Values from experiment

Task: give the experimental result for GaP (at 826.6 nm).
Answer: refractive index 3.18

Task: give the experimental result for Mn(OH)2 (at 589 nm, pyrochroite, natural mineral, in the basal plane).
Answer: refractive index 1.72

Task: give the experimental result for BaCl2 (film, at 580 nm).
Answer: refractive index 1.74

Q: What refractive index has been measured for Si (at 13 nm)?
A: 0.999.

Task: give the experimental result for Y3Sc2Al3O12 (Ia-3d, at 1060 nm, garnet).
Answer: refractive index 1.86

Q: What refractive index has been measured for Be3Al2Si6O18 (at 589 nm, beryl, along c)?
A: 1.5821.

Q: What refractive index has been measured for NiSO4(H2O)6 (at 589 nm, tetragonal, relative to air, along c)?
A: 1.486.

Q: What refractive index has been measured for Cu2(AsO4)(OH) (Pnnm, at 589 nm, olivenite, natural sample, middle principal value)?
A: 1.81.